Measurements on Cu15Si4 (I-43d, ε, D8_6) yield a unit cell of a = 9.69 Å.
By experiment, one obtains for CoCl2(H2O)6 (CoCl2·6H2O type, monoclinic) a unit cell of a = 10.34 Å, b = 7.06 Å, c = 6.67 Å.
By experiment, one obtains for TbH2 (Fm-3m, fluorite type) a unit cell of a = 5.246 Å.
Measurements on CaKP3O9 (benitoite type) yield a unit cell of a = 6.795 Å, c = 10.336 Å.
By experiment, one obtains for Al2O(SiO4) (sillimanite) a unit cell of a = 7.484 Å, b = 7.672 Å, c = 5.77 Å.
Measurements on FeZn13 (ξ, monoclinic) yield a unit cell of a = 13.424 Å, b = 7.608 Å, c = 5.061 Å.
Measurements on VO(HPO4)(H2O)2 (α) yield a unit cell of a = 7.613 Å, b = 7.431 Å, c = 9.482 Å.
By experiment, one obtains for NH4HSO4 (ferroelectric monoclinic, between -119 and -3 C) a unit cell of a = 14.26 Å, b = 4.62 Å, c = 14.8 Å.
Measurements on YBr3(H2O)6 (monoclinic) yield a unit cell of a = 9.963 Å, b = 6.716 Å, c = 8.084 Å.
Measurements on PuSn3 (Pm-3m, Cu3Au type) yield a unit cell of a = 4.63 Å.
Measurements on BaSiN2 yield a unit cell of a = 5.605 Å, b = 11.361 Å, c = 7.585 Å.
Measurements on Ca3Mg3(UO2)2(CO3)6(OH)4(H2O)18 (rabbittite) yield a unit cell of a = 32.6 Å, b = 23.8 Å, c = 9.45 Å.